Experimental results

Cu2(OH)3Br (P21/m, botallackite type, shortest Cu-OH distance, Cu(I) site, for Cu-O) | measured | bond length 1.9 Å
BaCl2(H2O)2 (Ba to water oxygen, for Ba-O) | measured | bond length 2.8 Å
CuSO4(H2O)5 (water 3, H2, for O-H) | measured | bond length 1 Å
Na2Te (for Na-Te) | measured | bond length 3.2 Å
Xe2F3AsF6 (bridging bond in Xe2F3+, for Xe-F) | measured | bond length 2.1 Å
RbMnCl3(H2O)2 (β, Cl(I) site, shorter of two, for Mn-Cl) | measured | bond length 2.5 Å
CsI (Fm-3m, film, rock-salt, deposited from vapor on cleavage surfaces, for Cs-I) | measured | bond length 3.8 Å
MgBr2 (P-3m1, CdI2 type, for Mg-Br) | measured | bond length 2.7 Å
RuSe2 (pyrite, for Ru-Se) | measured | bond length 2.5 Å
Mg2SiO4 (Pnma, forsterite, Mg(2)-O(2) bond, for Mg-O, 803 K) | measured | bond length 2.1 Å
MnSiO3 (pyroxmangite, tetrahedron mean, site Si7, for Si-O) | measured | bond length 1.6 Å
Li2UO4 (Fmmm, orthorhombic, shorter uranyl bond (2x), for U-O) | measured | bond length 1.9 Å
Th3P4 (I-43d, Th3P4 type, for Th-P) | measured | bond length 3 Å
PdF2 (rutile type, the other two bonds of the octahedron, for Pd-F) | measured | bond length 2.2 Å
LaS (Fm-3m, NaCl type (B1), for La-S) | measured | bond length 2.9 Å
As (amorphous, first maximum of radial distribution function, for As-As) | measured | bond length 2.5 Å
ThNi (Pnma, ThNi type, for Th-Th) | measured | bond length 3.5 Å
KI (Fm-3m, rock-salt, for K-I, 298 K) | measured | bond length 3.5 Å
K2GeF6 (hexagonal, 3 of the 12 F neighbours of K, for K-F) | measured | bond length 2.9 Å
Nd0.5Ca0.5MnO3 (charge-ordered, short bond in ab plane, for Mn-O, along [-110], 10 K) | measured | bond length 1.9 Å
Am2Zr2O7 (Fd-3m, pyrochlore, for Zr-O) | measured | bond length 2.1 Å
HgSe (F-43m, sphalerite (B3), for Hg-Se) | measured | bond length 2.6 Å
Cs3Re3Cl12 (Ama2, terminal Cl, out of plane of Re triangle, for Re-Cl) | measured | bond length 2.4 Å
Ca2RuO4 (Ru-O(2) bond along c, for Ru-O) | measured | bond length 2 Å